composition, source, saturation moment per atom [μB]
PrRu2Si2, lab-measured, 0.538
"Fe (film, bcc, 9 monolayer epitaxial film on Ag(001), overcoated, layer-averaged)", lab-measured, 2
Fe4N (γ'), lab-measured, 1.77
"HgCr2Se4 (Fd-3m, spinel)", lab-measured, 0.806
UGe2 (low temperature), lab-measured, 0.467
ZrFe2, lab-measured, 1.13
Ni0.909Pt0.091 (extrapolated to 0 K), lab-measured, 0.55
MnBi (293 K), lab-measured, 1.8
"MnRuAs (P-62m, Fe2P type)", lab-measured, 1.3
"NiFe2O4 (Fd-3m, powder, spinel, at 10 kOe, ignited at 1000 C, 4.2 K)", lab-measured, 0.303
"CrTe (absolute saturation, 0 K)", lab-measured, 1.2
"Ba2Zn2Fe12O22 (Y-type, 0 K)", lab-measured, 0.484
"Fe76V4Si5B15 (amorphous, per Fe atom, extrapolated to 0 K from 77 and 293 K, 0 K)", lab-measured, 1.44
"Nd1.5Gd0.5Fe16CoN2.9 (R-3m, powder, Th2Zn17 type, 300 K)", lab-measured, 1.636
"Gd3Fe4.8Mn0.2O11.8F0.2 (Ia-3d, garnet)", lab-measured, 0.76
"Co (P63/mmc, hcp, low temperature)", lab-measured, 1.7